- BeAl2O4 (Pnma, chrysoberyl, from X-ray cell): density (lab-measured) 3.699 g/cm³
- BaF2 (cubic, 298 K): density (lab-measured) 4.886 g/cm³
- Xe2F11AuF6 (Pnma, X-ray density from cell): density (lab-measured) 4.24 g/cm³
- Ni (commercially pure, Nickel 200, 298 K): density (lab-measured) 8.89 g/cm³
- Ni: density (lab-measured) 8.874 g/cm³
- BaSO4 (barite, from specific gravity): density (lab-measured) 4.5 g/cm³
- TaC: density (lab-measured) 14.7 g/cm³
- Pd (cubic): density (lab-measured) 11.9 g/cm³
- Li3AlP2 (Ibca, orthorhombic CaF2 superstructure): density (lab-measured) 1.9 g/cm³
- Ca3ZrSi2O9 (P21/c, baghdadite, natural, about 11% Ti on Zr site): density (lab-measured) 3.48 g/cm³
- C (hexagonal, 293 K): density (lab-measured) 2.26 g/cm³
- Pb2O(SO4) (C2/m, lanarkite, X-ray density): density (lab-measured) 6.99 g/cm³